Values from experiment

- HgO (Hg 5d, second signal, ionization energy corrected for charging, for Hg): core-level binding energy (measured) 15.4 eV
- Nd2O3 (5p, for Nd): core-level binding energy (measured) 25 eV
- Li2S (powder, S 2p, for S): core-level binding energy (measured) 160.7 eV
- SiO2 (film, Si 2p, component for 144° angle, film on Si beyond 40 Å, for Si): core-level binding energy (measured) 103.02 eV
- Ba (5p3/2, for Ba): core-level binding energy (measured) 14.6 eV
- Ta (3d5/2, for Ta): core-level binding energy (measured) 1735 eV
- V2O5 (3p, for V): core-level binding energy (measured) 42 eV
- Sb2S3 (3d5/2, for Sb): core-level binding energy (measured) 529.5 eV
- V2O4 (O 1s, average of database entries, for O): core-level binding energy (measured) 530.4 eV
- TiC (2p3/2, for Ti): core-level binding energy (measured) 454.6 eV
- Cu2ZnSnS4 (film, 2p3/2, for S): core-level binding energy (measured) 161.75 eV
- Mn2O3 (α, 2p3/2, for Mn): core-level binding energy (measured) 641.9 eV